GaAs (p+-GaAs on n-4H-SiC, surface-activated bonding, unannealed, with SiC, 298 K) by measurement -> size of the conduction band offset 0.17 eV
ZnSnP2 (staggered gaps, with GaAs) by measurement -> size of the conduction band offset 0.03 eV